Laboratory data

When ZrO2 (ceramic, substantially pure body, 298 to 473 K) is measured, the linear thermal expansion coefficient is 6.6 10⁻⁶/K.
When SiC (β, 293 K) is measured, the linear thermal expansion coefficient is 3.26 10⁻⁶/K.
Researchers measured Ga (orthorhombic, 294 K) and found that its linear thermal expansion coefficient is 18.4 10⁻⁶/K.
When Ti (polycrystal, commercially pure, ASTM grade 4, 293 to 588 K) is measured, the linear thermal expansion coefficient is 9.3 10⁻⁶/K.
When U (P42/mnm, beta, tetragonal, along a, 935 to 1045 K) is measured, the linear thermal expansion coefficient is 22.8 10⁻⁶/K.
When La (α, hexagonal) is measured, the linear thermal expansion coefficient is 5 10⁻⁶/K.
Researchers measured P (complex cubic, 293 K) and found that its linear thermal expansion coefficient is 125 10⁻⁶/K.
When Si (50 to 873 K) is measured, the linear thermal expansion coefficient is 2.9 10⁻⁶/K.
Researchers measured Mn (I-43m, α, 373 K) and found that its linear thermal expansion coefficient is 25.2 10⁻⁶/K.
Researchers measured Zn (along c, 500 K) and found that its linear thermal expansion coefficient is 58.9 10⁻⁶/K.
When Co (313 K) is measured, the linear thermal expansion coefficient is 13.36 10⁻⁶/K.
When CaCrSn(PO4)3 (R-3c, powder, NZP type, along a, 298 to 1073 K) is measured, the linear thermal expansion coefficient is -2.12 10⁻⁶/K.
When Y2(MoO4)3 (orthorhombic Sc2(WO4)3 type, along c, 298 to 1073 K) is measured, the linear thermal expansion coefficient is -10.04 10⁻⁶/K.
When LiB3O5 (along x) is measured, the linear thermal expansion coefficient is 108 10⁻⁶/K.
When AgBr (300 K) is measured, the linear thermal expansion coefficient is 33.8 10⁻⁶/K.
When Si (Fd-3m, diamond structure, 120 K) is measured, the linear thermal expansion coefficient is -0.04 10⁻⁶/K.